Experimental results

| formula | linear thermal expansion coefficient [10⁻⁶/K], measured |
|---|---|
| Zn (P63/mmc, hcp, along c, 300 K) | 63.5 |
| SiC (ceramic, self-bonded) | 3.78 |